Measured properties

Task: give the experimental result for Co (sublimation energy).
Answer: cohesive energy 4.387 eV per atom

Task: give the experimental result for Ge (tabulated as surface binding energy, taken equal to cohesive energy).
Answer: cohesive energy 3.85 eV per atom

Q: What cohesive energy has been measured for BN (cubic, corrected for zero-point energy)?
A: 6.5 eV per atom.

Q: What cohesive energy has been measured for Tl2Se?
A: 2.37 eV per atom.

Task: give the experimental result for LiCl.
Answer: cohesive energy 3.4 eV per atom

Task: give the experimental result for WO2.72 (monoclinic, 0 K).
Answer: cohesive energy 6.4045 eV per atom

Task: give the experimental result for Co (P63/mmc, hcp, 298 K).
Answer: cohesive energy 4.2 eV per atom

Task: give the experimental result for SnO2 (tetragonal, atomization enthalpy at 298 K, 298 K).
Answer: cohesive energy 4.77 eV per atom

Task: give the experimental result for Co (tabulated as surface binding energy, taken equal to cohesive energy).
Answer: cohesive energy 4.39 eV per atom

Q: What cohesive energy has been measured for Ir (Fm-3m, fcc, 0 K)?
A: 6.93 eV per atom.

Task: give the experimental result for Na2Se.
Answer: cohesive energy 2.72 eV per atom

Q: What cohesive energy has been measured for Re (heat of sublimation to atoms)?
A: 8.1 eV per atom.